When Si (electrically active Pt, from fit to measured diffusion profiles extrapolated to surface, for Pt, 973 K) is measured, the solid solubility is 1.9e+14 per cm³. When Si (for O, 1373 K) is measured, the solid solubility is 4e+17 per cm³. Researchers measured CdTe (total Au, melt doped, Cd pressure 0.15 atm, for Au, 1173 K) and found that its solid solubility is 5.2e+19 per cm³. When SiC (maximum, for Be) is measured, the solid solubility is 5e+19 per cm³.